Measured properties

Q: What reflectance has been measured for MoS2 (at 600 nm, molybdenite, maximum)?
A: 45 %.

Task: give the experimental result for Cu0.48Ni0.52 (at 589.3 nm, composition converted from 50 vol% Ni).
Answer: reflectance 61 %

Task: give the experimental result for Sb (at 3000 nm, polished, near-normal incidence).
Answer: reflectance 65 %

Task: give the experimental result for Ag (film, at 500 nm, evaporated film, 298 K).
Answer: reflectance 98 %

Task: give the experimental result for Rh (at 1200 nm).
Answer: reflectance 85 %

Task: give the experimental result for Mg (at 630 nm, massive metal).
Answer: reflectance 93.5 %

Task: give the experimental result for C (Fd-3m, at 700 nm, diamond, natural diamond).
Answer: reflectance 17.03 %

Task: give the experimental result for NiAsS (at 589 nm, gersdorffite).
Answer: reflectance 54.3 %

Q: What reflectance has been measured for CdSe (cadmoselite, rounded value)?
A: 20 %.

Task: give the experimental result for Ni (at 650 nm, polished surface, 293 K).
Answer: reflectance 66 %

Task: give the experimental result for Pd1.99As0.81Bi0.2 (at 589 nm, R1 polarisation, natural mineral).
Answer: reflectance 53.6 %

Task: give the experimental result for MnO(OH) (P21/c, at 650 nm, manganite, γ, minimum over polarisation).
Answer: reflectance 15.9 %

Task: give the experimental result for Au (film, at 1500 nm, coated plane mirror, directional-hemispherical).
Answer: reflectance 99.2 %

Q: What reflectance has been measured for Ag3SbS3 (pyrargyrite, white light, in air, polished section)?
A: 31 %.

Q: What reflectance has been measured for Ag3Sb (Pmm2, at 400 nm, dyscrasite, R1, minimum for polarised light)?
A: 57 %.

Task: give the experimental result for MoS2 (at 546 nm, molybdenite, along c).
Answer: reflectance 19.5 %

Q: What reflectance has been measured for Ni (film, at 397 nm)?
A: 50.8 %.

Q: What reflectance has been measured for Cr (film, at 700 nm, electroplated)?
A: 62 %.

Task: give the experimental result for Sb2AsS2 (at 640 nm, pääkkönenite, R1, polished section, lower of two polarisations).
Answer: reflectance 36.4 %

Task: give the experimental result for AgPb4Sb4S10 (at 580 nm, zoubekite, R2, anisotropic section).
Answer: reflectance 42.6 %

Q: What reflectance has been measured for Pb4FeSb6S14 (P21/c, at 640 nm, jamesonite, R2, maximum for polarised light)?
A: 37 %.

Q: What reflectance has been measured for Pb2.22Cu0.19Sb1.17Bi0.62S5 (Pnma, at 400 nm, jaskolskiite, R2, higher of two polarisations)?
A: 44.9 %.

Task: give the experimental result for W (at 1650 nm, polished, near-normal 15 deg incidence, 298 K).
Answer: reflectance 78 %

Task: give the experimental result for Fe2O3 (maghemite, rounded value).
Answer: reflectance 26 %